compound & method & melting point [°C] \\
\hline
(POCl3)(AsCl3) & experiment & -24 \\
ThS (approximate) & experiment & 2470 \\
PbSe (Fm-3m, NaCl type) & experiment & 1080 \\
Cs3GaF6 (α) & experiment & 851 \\
CsCN & experiment & 528 \\
TiF4 & experiment & 430 \\
SiO2 (quartz) & experiment & 1420 \\
Ac & experiment & 1050 \\
TlNO3 (α) & experiment & 206 \\
Au0.563Cu0.437 (solidus and liquidus coincide, 80 wt% Au) & experiment & 910 \\
NaAlSi3O8 (albite) & experiment & 1120 \\
RbI (Fm-3m, B1) & experiment & 656 \\
Si3Cl8 & experiment & -67 \\
K2Al2Si4O12 & experiment & 1690 \\
KIO3 (decomposition listed above 100 C) & experiment & 560 \\
NaSn9Pb9BiTe20 (polycrystal, cubic) & experiment & 864 \\
ZrF4 (monoclinic) & experiment & 932 \\
Bi2Sr2CaCu2O8 (Bi-2212, incongruent, in pure N2) & experiment & 830 \\
Na3ScCl6 & experiment & 570 \\
NaHS (approximate) & experiment & 350 \\
Y2O3 (ceramic, approximate, 10 mol% ThO2 additive) & experiment & 2400 \\
Mo (approximate) & experiment & 2600 \\
Ca(NO3)2(H2O)4 & experiment & 43 \\
Ag2SeO3 (decomposes above this temperature) & experiment & 530 \\
ThB4 (P4/mbm, ThB4 type) & experiment & 2500 \\
Ge1.57Sb10.43Te5 (trigonal, incongruent) & experiment & 529 \\
Pb5(PO4)3F (fluopyromorphite) & experiment & 1100 \\
Rb3(AlS2)3(GeS2)7 & experiment & 873 \\
Na5Gd9F32 (congruent) & experiment & 1090 \\
CeB4 (tetragonal) & experiment & 2380 \\
Ba3B2O6 (congruent) & experiment & 1380 \\
Re & experiment & 3170 \\